formula	static permittivity (experimental)
LiNbO3 (trigonal, clamped (constant strain), in the basal plane)	44
K0.465Na0.465Li0.07NbO3 (ceramic)	560
Pb0.875Sr0.125Zr0.53Ti0.47O3 (ceramic, poled ceramic, along poling axis, constant stress, 298 K)	1240
Al2O3 (high purity, at 2.45 GHz, 298 K)	9.8
SiC (P63mc, 6H, from infrared data, in the basal plane, 298 K)	9.7
Pb0.99Ca0.006Nb1.98Ti0.01O5.986 (ceramic, orthorhombic tungsten bronze, doped with 0.3 wt% CeO2, poled, free (constant stress), along poling axis, at 1 kHz)	248
Mg4Nb2O9 (ceramic, at microwave frequency)	13
NaNO2 (at 0.5 MHz, along a, 298 K)	6.8